[lab-measured] Li (Im-3m, bcc): unit cell = a = 3.49 Å
[lab-measured] Ni2MnGa (I4/mmm, non-modulated martensite): unit cell = a = 3.852 Å, c = 6.58 Å
[lab-measured] HgCl2 (orthorhombic): unit cell = a = 5.972 Å, b = 12.765 Å, c = 4.339 Å
[lab-measured] Ca9.8Na0.06(PO4)6(OH)1.6(H2O)1.2 (P63/m, apatite): unit cell = a = 9.415 Å, c = 6.879 Å
[lab-measured] SrBiSe3: unit cell = a = 33.55 Å, b = 15.76 Å, c = 4.26 Å
[lab-measured] HoCu2Ge2 (I4/mmm, CeAl2Ga2 type): unit cell = a = 4.016 Å, c = 10.302 Å
[lab-measured] LiZnVO4 (spinel, high-pressure phase): unit cell = a = 8.31 Å
[lab-measured] MnS (Fm-3m, powder, NaCl type, 301 K): unit cell = a = 5.222 Å
[lab-measured] ZnLiN (C1 type, ordered): unit cell = a = 4.89 Å
[lab-measured] NpAl2 (cubic Laves phase): unit cell = a = 7.785 Å
[lab-measured] Bi4Ti3O12 (Aurivillius, B2cb): unit cell = c = 32.821 Å
[lab-measured] Ni2TaAl (Fm-3m, Cu2MnAl type): unit cell = a = 5.949 Å
[lab-measured] MgF2 (P42/mnm, rutile): unit cell = a = 4.621 Å, c = 3.052 Å
[lab-measured] Fe2C (ε, hexagonal): unit cell = a = 2.754 Å, c = 4.349 Å
[lab-measured] La0.7Ca0.3CoO3 (powder, rhombohedral perovskite, hexagonal axes): unit cell = a = 5.429 Å, c = 13.12 Å
[lab-measured] Ni5Zr (F-43m, powder, AuBe5 type): unit cell = a = 6.707 Å
[lab-measured] FeAsS (arsenopyrite): unit cell = a = 6.546 Å, b = 9.451 Å, c = 5.649 Å
[lab-measured] Cu2FeGeSe4 (tetragonal): unit cell = c = 11.056 Å
[lab-measured] Nb1.7S2 (hexagonal, approximate composition): unit cell = c = 6.46 Å
[lab-measured] KCaAl3Si3O12(H2O)5 (willhendersonite, triclinic cell, Mayen sample): unit cell = c = 9.5 Å
[lab-measured] LiSb5.667S9 (triclinic pavonite homologue N=4): unit cell = a = 4.09 Å, b = 6.68 Å, c = 14.7 Å
[lab-measured] EuMo6S8 (R-3, rhombohedral, hexagonal axes): unit cell = a = 9.18 Å
[lab-measured] Sr (Fm-3m, fcc, 298 K): unit cell = a = 6.08 Å
[lab-measured] Ca2SiO4 (γ): unit cell = a = 5.08 Å, b = 6.758 Å, c = 11.224 Å
[lab-measured] V5As2.74 (I4/mcm, W5Si3 type): unit cell = a = 9.503 Å, c = 4.825 Å
[lab-measured] Mo2C (hexagonal, slightly C-poor, Mo2C0.97, 298 K): unit cell = a = 3.023 Å, c = 4.734 Å
[lab-measured] HBO2 (clinometaborite): unit cell = a = 7.127 Å, b = 8.842 Å, c = 6.773 Å
[lab-measured] CaMn(SiO3)2 (bustamite, triclinic cell): unit cell = b = 7.17 Å, c = 6.88 Å
[lab-measured] BaBr2(H2O) (orthorhombic): unit cell = a = 9.434 Å, b = 11.65 Å, c = 4.606 Å
[lab-measured] AuAl (distorted MnP (B31) type): unit cell = a = 6.415 Å, b = 3.331 Å, c = 6.339 Å
[lab-measured] CoSi2 (Fm-3m, fluorite, 298 K): unit cell = a = 5.365 Å
[lab-measured] Be3Al2(SiO3)6 (P6/mcc, beryl): unit cell = a = 9.206 Å, c = 9.205 Å